Measured properties

- EuSe (zero field; ferromagnetic in small applied field): magnetic order (measured) antiferromagnetic
- YFeO3 (orthoferrite): magnetic order (measured) antiferromagnetic
- TlCrS2 (powder): magnetic order (measured) ferromagnetic
- LiHoF4 (I41/a, scheelite): magnetic order (measured) ferromagnetic
- La2Fe2S5 (with weak ferromagnetic moment along [100] below 17 K, 4.2 K): magnetic order (measured) antiferromagnetic
- Bi0.665Dy0.035Pb0.3Fe0.85Nb0.15O3 (R3c, ceramic, rhombohedrally distorted perovskite, with slight ferromagnetic component, 4.2 K): magnetic order (measured) antiferromagnetic
- SrCu3Sn4O12 (A-site-ordered perovskite): magnetic order (measured) ferromagnetic
- CeAs (Fm-3m, NaCl type): magnetic order (measured) antiferromagnetic
- (CuCl0.95Br0.05)LaNb2O7 (collinear): magnetic order (measured) antiferromagnetic
- Co3Pt: magnetic order (measured) ferromagnetic
- GdAlO3 (Pnma, distorted perovskite): magnetic order (measured) antiferromagnetic
- LaFeO3 (canted, with weak ferromagnetism): magnetic order (measured) antiferromagnetic
- FeTiO3 (rhombohedral, corundum-related): magnetic order (measured) antiferromagnetic
- ErRh4B4 (spins in basal plane, 0.07 K): magnetic order (measured) ferromagnetic
- GdPd3S4: magnetic order (measured) antiferromagnetic
- La2CuO4 (distorted K2NiF4 type): magnetic order (measured) antiferromagnetic